Experimental results

## Zn (99.995% purity)
Lab-measured results
melting point: 419.53 °C